Experimental results

- Cs (approximate value): Debye temperature (measured) 40 K
- SiO2 (amorphous, vitreous, elastic): Debye temperature (measured) 495 K